Laboratory data

Task: give the experimental result for V2O5(H2O)1.8 (hydrous oxide, proton conduction, above 260 K transition, for H).
Answer: activation energy of ionic conduction 0.35 eV

Q: What activation energy of ionic conduction has been measured for Li3PS4 (β, for Li)?
A: 0.36 eV.

Q: What activation energy of ionic conduction has been measured for Li3.833Sn0.833As0.166S4 (orthorhombic, for Li)?
A: 0.21 eV.

Q: What activation energy of ionic conduction has been measured for CsCl (Pm-3m, CsCl structure, 603 to 742 K)?
A: 1.04 eV.

Task: give the experimental result for NaAl11O17 (β-alumina, for Na).
Answer: activation energy of ionic conduction 0.17 eV

Task: give the experimental result for CaF2 (from sigma*T, region below about 200 C, attributed to F centres (fluorine vacancies), for F).
Answer: activation energy of ionic conduction 1.25 eV

Q: What activation energy of ionic conduction has been measured for Y0.05Mo0.05Er0.20Bi0.70O1.575 (Fm-3m, ceramic, cubic fluorite, high-temperature range, for O, 873 to 1073 K)?
A: 0.6134 eV.

Q: What activation energy of ionic conduction has been measured for Li7P2.9Mn0.1S10.7I0.3 (triclinic, for Li)?
A: 0.216 eV.

Q: What activation energy of ionic conduction has been measured for Li5La3Nb2O12 (garnet, for Li)?
A: 0.43 eV.

Task: give the experimental result for CsNO3 (above 154 C transition, 433 to 483 K).
Answer: activation energy of ionic conduction 0.2 eV

Task: give the experimental result for Li3N (2D conduction, for Li).
Answer: activation energy of ionic conduction 0.3 eV

Task: give the experimental result for Cu2HgI4 (polycrystal, α, sintered pellets, from σT plot, for Cu, 345 to 410 K).
Answer: activation energy of ionic conduction 0.11 eV

Task: give the experimental result for La0.93Ca0.07F2.93 (ceramic, LaF3 type solid solution, for F, 654 to 766 K).
Answer: activation energy of ionic conduction 0.19 eV

Q: What activation energy of ionic conduction has been measured for H2O (film, hexagonal ice, dc conductivity of polycrystalline film, above about 200 K, for H)?
A: 0.95 eV.

Q: What activation energy of ionic conduction has been measured for Ag2HgI4 (powder, β, 283 to 323 K)?
A: 0.71 eV.

Q: What activation energy of ionic conduction has been measured for HSbO3(H2O)0.6 (cubic, hydrate, about 60% relative water pressure, for H)?
A: 0.39 eV.

Q: What activation energy of ionic conduction has been measured for Na3Zr2Si2PO12 (NASICON, approximate value, for Na)?
A: 0.3 eV.

Q: What activation energy of ionic conduction has been measured for HSbO3(H2O)0.5 (cubic, protonic conduction, ion-exchanged material, for H)?
A: 0.39 eV.

Task: give the experimental result for MgO (intrinsic, high temperature, high-purity crystals, for Mg).
Answer: activation energy of ionic conduction 3.5 eV

Q: What activation energy of ionic conduction has been measured for LiH (Fm-3m, rock-salt, cation-vacancy migration, approximate value, for Li)?
A: 0.53 eV.

Q: What activation energy of ionic conduction has been measured for KH2AsO4 (undoped, for H)?
A: 0.7 eV.

Q: What activation energy of ionic conduction has been measured for Y0.10Mo0.05Er0.05Bi0.80O1.575 (Fm-3m, ceramic, cubic fluorite, high-temperature range, for O, 873 to 1073 K)?
A: 0.466 eV.

Task: give the experimental result for Th0.95Ce0.05O2 (extrinsic, pO2-independent ionic background region, vacancies fixed by acceptor impurities, for O).
Answer: activation energy of ionic conduction 1.25 eV

Task: give the experimental result for (ZrO2)0.9(Sm2O3)0.1 (ceramic, cubic stabilised zirconia, for O).
Answer: activation energy of ionic conduction 0.95 eV

Q: What activation energy of ionic conduction has been measured for La9NdSi6O27 (P63/m, ceramic, apatite, total conductivity, from Arrhenius plot of sigma T, for O)?
A: 0.79 eV.

Q: What activation energy of ionic conduction has been measured for Bi2W0.95Nb0.05O5.975 (extrinsic, low-temperature region, approximate, for O)?
A: 0.8 eV.

Task: give the experimental result for (ZrO2)0.9(Y2O3)0.1 (cubic, low-temperature range, from rho = A exp(E/kT), for O).
Answer: activation energy of ionic conduction 1.12 eV

Q: What activation energy of ionic conduction has been measured for La0.55Li0.36TiO3 (Pm-3m, for Li)?
A: 0.33 eV.

Q: What activation energy of ionic conduction has been measured for Li5GaO4 (polycrystal, for Li, 393 to 653 K)?
A: 0.85 eV.

Task: give the experimental result for KCl (intrinsic, for Cl).
Answer: activation energy of ionic conduction 2.17 eV

Q: What activation energy of ionic conduction has been measured for (ZrO2)0.92(Y2O3)0.08 (ceramic, total grain plus grain-boundary conductivity, from ln(sigma T), conventionally sintered at 1450 C, for O)?
A: 0.88 eV.

Task: give the experimental result for Li0.5Sr0.5Ta0.5Ti0.5O3 (below 150 C, for Li).
Answer: activation energy of ionic conduction 0.33 eV